formula, source, isomer shift [mm/s]
"Fe2.8Sn0.2O4 (powder, against CaSnO3 source at same temperature; magnetic pattern, Sn4+, for Sn, 80 K)", measured, 0.22
"SnCl2(H2O)2 (relative to grey Sn, for Sn)", measured, 1.7